Experimental results

Researchers measured GaAs (F-43m, zincblende) and found that its electronic permittivity is 10.75.
When Bi2S3 (Sb2S3 type, along c, 300 K) is measured, the electronic permittivity is 13.
When PbS (Fm-3m, NaCl type, 300 K) is measured, the electronic permittivity is 17.2.
When Dy2O3 (film, optical-region permittivity, evaporated thin film, amorphous or polycrystalline) is measured, the electronic permittivity is 3.42.
When Na0.02Ca0.98Al1.98Si2.02O8 (plagioclase (anorthite), at optical frequencies) is measured, the electronic permittivity is 2.51.
Researchers measured RbI and found that its electronic permittivity is 2.59.
Researchers measured BaO (square of refractive index) and found that its electronic permittivity is 3.9.
When TlCl (Pm-3m, CsCl type) is measured, the electronic permittivity is 5.
Researchers measured GaN (P63mc, wurtzite, along c, 300 K) and found that its electronic permittivity is 5.2.
Researchers measured TiO2 (I41/amd, anatase, from square of refractive index) and found that its electronic permittivity is 6.25.
When PbS (298 K) is measured, the electronic permittivity is 17.
When Cd3As2 (n-type, from reflectivity at 12 um) is measured, the electronic permittivity is 12.1.
Researchers measured InBr and found that its electronic permittivity is 6.5.
When C (tetrahedrally coordinated) is measured, the electronic permittivity is 5.66.
Researchers measured RbF and found that its electronic permittivity is 1.93.
When SiC (F-43m, 3C) is measured, the electronic permittivity is 6.38.
When ZrO2 (tetragonal, average over directions) is measured, the electronic permittivity is 4.9.
Researchers measured AlAs (F-43m, zincblende) and found that its electronic permittivity is 8.48.
Researchers measured EuB6 (bound-electron part extrapolated to zero frequency, free-electron term subtracted) and found that its electronic permittivity is 4.7.
When CaF2 (Fm-3m, fluorite, at optical frequencies, natural mineral) is measured, the electronic permittivity is 2.06.
When AlAs is measured, the electronic permittivity is 8.2.
Researchers measured CdS and found that its electronic permittivity is 5.4.
When AgInSe2 (I-42d, chalcopyrite) is measured, the electronic permittivity is 7.2.
Researchers measured CaSO4 (anhydrite, at optical frequencies, along b) and found that its electronic permittivity is 2.49.